Reported measurements

Si3N4 (ceramic, hot-pressed, 100 g load) by measurement -> Knoop hardness 17.2 GPa
SiC (ceramic, mainly 6H, hot pressed at 2100 C with 0.5 wt% B4C and 2 wt% C, density 3.19 g/cm3, 298 K) by measurement -> Knoop hardness 20.8 GPa
SiC (ceramic, commercial dense grade, nil apparent porosity) by measurement -> Knoop hardness 28 GPa
ZnS (polycrystal, cubic, approximate, grain size about 3 um, apparently low load) by measurement -> Knoop hardness 2 GPa
MgO (Fm-3m, (001) face, rocksalt, along [100], 298 K) by measurement -> Knoop hardness 4.41 GPa
BN ((111) face, cubic, along <110>) by measurement -> Knoop hardness 46.8 GPa
TiC (film) by measurement -> Knoop hardness 32 GPa
Si3N4 (amorphous, vapour-grown, 100 g load) by measurement -> Knoop hardness 20.7 GPa
Si3N4 (β) by measurement -> Knoop hardness 21 GPa
TaB2 (hexagonal) by measurement -> Knoop hardness 19.6 GPa
SiC (F-43m, (100) face, 3C) by measurement -> Knoop hardness 28 GPa
B4C (HK0.1 load) by measurement -> Knoop hardness 30 GPa
Al2O3 (100 gm load, approximate average over grain sizes, 298 K) by measurement -> Knoop hardness 26 GPa
TiB2 (hexagonal) by measurement -> Knoop hardness 29.4 GPa
B4C (approximate guide value, abrasive grain) by measurement -> Knoop hardness 22 GPa
SiC (ceramic, α, 4.90 N load, single indentation, less cracked, pressureless sintered) by measurement -> Knoop hardness 21.4 GPa
B4C (load 0.1 kgf) by measurement -> Knoop hardness 29.4 GPa
TaC (cubic) by measurement -> Knoop hardness 21.6 GPa
SiC (ceramic, reaction bonded, sintered) by measurement -> Knoop hardness 19.8 GPa
TiB2 (ceramic, hot pressed, 298 K) by measurement -> Knoop hardness 33.7 GPa
SiC (ceramic, hot pressed 2100 C with 0.83 wt% Al additive, mostly 6H) by measurement -> Knoop hardness 20.1 GPa
Cu ((001) face, fcc, along [110], 298 K) by measurement -> Knoop hardness 0.34 GPa
SiC (ceramic, α, 137.3 N load, single indentation, little cracking, pressureless sintered) by measurement -> Knoop hardness 14.8 GPa
TiN by measurement -> Knoop hardness 17.3 GPa
C (Fd-3m, (001) face, diamond, Australian diamond, along [100]) by measurement -> Knoop hardness 100.9 GPa
AlN (hexagonal) by measurement -> Knoop hardness 11 GPa
TiN (cubic) by measurement -> Knoop hardness 16.7 GPa
ZrO2 by measurement -> Knoop hardness 11.6 GPa
Al2O3 (ceramic, hot pressed, 298 K) by measurement -> Knoop hardness 20 GPa
BN (P63mc, wurtzite (w-BN)) by measurement -> Knoop hardness 34 GPa
LiTaO3 ((0001) face, long edge of indenter along [11-20], along [11-20], 298 K) by measurement -> Knoop hardness 7.8 GPa
InAs by measurement -> Knoop hardness 3.8 GPa